- Cs2(UO2)Cl4 (mean of 8 Cl, for Cs-Cl): bond length (measured) 3.6 Å
- Ag (for Ag-Ag): bond length (measured) 2.888 Å
- Mg2SiO4 (Pnma, forsterite, Mg(2)-O(3) bond, longer pair, for Mg-O, 1873 K): bond length (measured) 2.271 Å
- SO3 (chain polymorph, shared in-chain oxygen, for S-O): bond length (measured) 1.61 Å
- NaSb (P21/c, LiAs type, monoclinic, longer of two chain distances, for Sb-Sb): bond length (measured) 2.857 Å
- Gd2BrC (P63/mmc, powder, for Gd-C): bond length (measured) 2.5118 Å
- LiAlSi2O6 (spodumene, mean of SiO4 tetrahedron, for Si-O): bond length (measured) 1.619 Å
- ZnO (microwire, three equivalent off-axis bonds, for Zn-O): bond length (measured) 1.973 Å
- Ar (solid, for Ar-Ar, 4 K): bond length (measured) 3.76 Å
- SrF2 (Fm-3m, fluorite, mean over 8-fold cation site, all equal, for Sr-F): bond length (measured) 2.511 Å
- FeF2 (two shorter bonds of distorted octahedron, for Fe-F): bond length (measured) 1.99 Å
- Mn7(OH)8(AsO4)2 (allactite, Mn(3) site, to hydroxyl, shortest, for Mn-O): bond length (measured) 2.086 Å
- Ce2S3 (Th3P4 type, for Ce-S): bond length (measured) 2.978 Å
- BMn4 (oF40, for B-Mn): bond length (measured) 2.19 Å
- Fe3O4 (Fd-3m, inverse spinel, tetrahedral Fe site, for Fe-O): bond length (measured) 1.8871 Å
- CdIn2O4 (inverse spinel, tetrahedral site, for In-O): bond length (measured) 2.13 Å